Reported measurements

Experiment gives ZrC (ceramic, mean up to this temperature) a linear thermal expansion coefficient of 6.6 10⁻⁶/K.